Measured properties

- NdP (Fm-3m, cubic): magnetic order (experimental) antiferromagnetic
- MnSe (β, 2D thin layers): magnetic order (experimental) ferromagnetic
- Pd2YbSn (Fm-3m, Heusler, coexists with superconductivity): magnetic order (experimental) antiferromagnetic
- Bi2Fe4O9: magnetic order (experimental) antiferromagnetic
- La2Sr2MnCoO8 (I4/mmm, K2NiF4 type): magnetic order (experimental) ferromagnetic
- Mn3Ga (P63/mmc, film, hexagonal D0_19): magnetic order (experimental) antiferromagnetic
- Fe0.5Cu0.5 (fcc, nanocrystalline metastable alloy): magnetic order (experimental) ferromagnetic
- CaTi0.20Fe0.80O2.60: magnetic order (experimental) antiferromagnetic